Cs2WO4 (powder, β-K2SO4 type, Pmcn setting) was studied experimentally, and its unit cell equals a = 6.6 Å, b = 11.65 Å, c = 8.51 Å.

As measured, Mg9Na14(P2O7)8 is found to have a unit cell of a = 10.88 Å, b = 9.73 Å, c = 6.37 Å.

Li2FePO4F (orthorhombic Pbcn) was studied experimentally, and its unit cell equals a = 5.05 Å, b = 13.56 Å, c = 11.05 Å.

As measured, HfGe2 (orthorhombic) is found to have a unit cell of a = 3.82 Å, b = 15 Å, c = 3.78 Å.

As measured, (NH4)Al(SO4)2 (H3_2 type) is found to have a unit cell of a = 4.73 Å, c = 8.25 Å.

As measured, ThNBr (P4/nmm, PbFCl type) is found to have a unit cell of a = 4.11 Å, c = 7.47 Å.

BC2N (hexagonal) was studied experimentally, and its unit cell equals a = 2.47 Å.

As measured, Sr2.63Y0.37Ge0.63Sb2.37Se8 (orthorhombic) is found to have a unit cell of a = 12.59 Å, b = 4.33 Å, c = 28.86 Å.

Ga3LaSnS7 (monoclinic) was studied experimentally, and its unit cell equals a = 11.36 Å, b = 9.62 Å, c = 11.51 Å.

BaSn2S3 (powder, α, orthorhombic) was studied experimentally, and its unit cell equals a = 11.58 Å, b = 14.08 Å, c = 15.18 Å.

As measured, TlCl (cubic, 298 K) is found to have a unit cell of a = 3.84 Å.

USiO4 (I41/amd, coffinite) was studied experimentally, and its unit cell equals a = 7 Å, c = 6.24 Å.

As measured, Mg2PdO4 (Fd-3m, powder, spinel, stoichiometry tentative, poorly crystallized, with MgO and PdO) is found to have a unit cell of a = 8.5 Å.

Kr (Fm-3m, fcc (A1), 92 K) was studied experimentally, and its unit cell equals a = 5.7 Å.

Al2O3 (sapphire) was studied experimentally, and its unit cell equals a = 4.76 Å, c = 12.98 Å.

As measured, YPrFe17 (R-3m, powder, rhombohedral Th2Zn17 type, 298 K) is found to have a unit cell of a = 8.54 Å, c = 12.42 Å.

GaSe (hexagonal, 298 K) was studied experimentally, and its unit cell equals a = 3.74 Å, c = 15.92 Å.

As measured, BiOCl (tetragonal) is found to have a unit cell of a = 3.89 Å, c = 7.37 Å.

IrSi (MnP type) was studied experimentally, and its unit cell equals a = 5.56 Å, b = 6.27 Å, c = 3.21 Å.

TmBa2Cu3O7 (orthorhombic) was studied experimentally, and its unit cell equals c = 11.62 Å.

La0.85Al0.15FeO3 (powder) was studied experimentally, and its unit cell equals a = 5.56 Å, b = 7.85 Å, c = 5.56 Å.

As measured, InLaS3 (orthorhombic) is found to have a unit cell of c = 4.04 Å.

ZnGeN2 (P63mc, film, wurtzite, vapour-grown on sapphire at 850 C) was studied experimentally, and its unit cell equals a = 3.2 Å, c = 5.19 Å.

As measured, B4Si (B4C type) is found to have a unit cell of a = 6.33 Å, c = 12.74 Å.